According to lab measurements, ZnTe (F-43m, zincblende, 2 K) has a band gap of 2.4 eV. In the laboratory, ZnSe (cubic) shows a band gap of 2.8 eV. In the laboratory, WO3 (indirect, highly crystalline) shows a band gap of 2.6 eV. In the laboratory, In2O3 (indirect) shows a band gap of 2.8 eV.